Laboratory data

- Na4Sc2Si4O13: unit cell (lab-measured) a = 14.442 Å, b = 5.288 Å, c = 14.219 Å
- As2S3 (orpiment): unit cell (lab-measured) a = 4.256 Å, b = 9.577 Å, c = 12.191 Å
- UBi: unit cell (lab-measured) a = 6.364 Å
- LuNi2B2C (I4/mmm, 298 K): unit cell (lab-measured) a = 3.463 Å
- FeCl2(H2O)4: unit cell (lab-measured) a = 8.517 Å, b = 7.183 Å, c = 5.893 Å
- SrAl4 (I4/mmm, BaAl4 type (D1_3)): unit cell (lab-measured) a = 4.46 Å
- Ag9As (P63/mmc, hcp): unit cell (lab-measured) a = 2.891 Å, c = 4.722 Å
- CuCr2Se4 (spinel): unit cell (lab-measured) a = 10.36 Å